Values from experiment

## ZnIn2S4 (polytype IIIc)
Experimental results
unit cell: c = 37.02 Å

## MoN0.38 (γ, face-centered cubic, quenched from above 700 C)
Experimental results
unit cell: a = 4.14 Å

## Cu1.38Mo3S4 (R-3, CoMo3S4 type, hexagonal axes, 298 K)
Experimental results
unit cell: a = 9.71 Å, c = 10.21 Å

## Cu2ZnGeS4 (wurtz-stannite, 300 K)
Experimental results
unit cell: a = 7.51 Å, b = 6.47 Å, c = 6.19 Å